Laboratory data

By experiment, one obtains for BiOCl (P4/nmm, matlockite (PbFCl type)) a Debye temperature of 205 K.

Measurements on Ag (low-temperature limit where available, calorimetric) yield a Debye temperature of 226 K.